formula, source, piezoelectric coefficient d33 [pC/N]
"Pb0.98La0.02(Zr0.65Ti0.35)0.995O3 (ceramic, poled ceramic, PLZT 2/65/35)", lab-measured, 150
"PbZr0.65Ti0.35O3 (film, effective, substrate-clamped 2 um film, converse effect, unipolar strain-field slope, nominal composition, 298 K)", lab-measured, 87.2
"K0.5Na0.5NbO3 (ceramic, approximate)", lab-measured, 80
"Bi0.4725Na0.4725Ba0.055TiO3 (ceramic, 001-textured 94%, SrTiO3 template)", lab-measured, 200
"Pb(Zn0.0667Nb0.1333Zr0.4Ti0.4)O3 (ceramic, perovskite, sintered at 1000 C, near morphotropic phase boundary)", lab-measured, 216
Pb0.92La0.08(Zr0.65Ti0.35)0.98O3, lab-measured, 682
"Pb(NbO3)2 (ceramic, 298 K)", lab-measured, 90
"Al0.57Sc0.43N (film, wurtzite, approximate value)", lab-measured, 27
"(Ba0.85Ca0.15)(Ti0.9Zr0.1)O3 (ceramic, lithium oxide sintering aid, sintered at 1260 C)", lab-measured, 436
Pb(Zn0.3333Nb0.6667)0.94Ti0.06O3, lab-measured, 2400
"Bi0.365Pb0.635Sc0.365Ti0.635O3 (ceramic, poled, two-step sintered, morphotropic phase boundary, 298 K)", lab-measured, 700
"Ba(Zr0.2Ti0.8)O3 (ceramic, spark plasma sintered at 1100 C, annealed at 1300 C)", lab-measured, 126